Measured properties

compound, source, Néel temperature [K]
"GdCo2B2 (I4/mmm, polycrystal, body-centred tetragonal)", measured, 21
Tb (onset of helical order), measured, 230
TbSb, measured, 14.6
GdFe2Si2, measured, 9
Ca2CuO3, measured, 11
"YBa2Cu2.94Fe0.06O6.2 (k=[1/2,1/2,1/2])", measured, 435
DyMnO3 (hexagonal), measured, 68
"TbSb (Fm-3m, rock salt)", measured, 14
"Ho0.15Ca0.85MnO3 (polycrystal, in 100 Oe field)", measured, 114
"EuPd2Ge (Pnma, Fe3C type)", measured, 6.5
CeS, measured, 8.3
"Ho (P63/mmc, hcp, paramagnetic to helical)", measured, 130
"CeCoGe3 (I4mm, BaNiSn3 type, highest of several magnetic transitions)", measured, 21
CrN (bulk sample), measured, 274.41
"BaCo2(PO4)2 (polycrystal, trigonal BaMg2(AsO4)2 type, collinear antiferromagnetic structure, k = [1/2,0,kz], coexisting with helical one)", measured, 7
"GdAg (Pm-3m, CsCl type)", measured, 132.8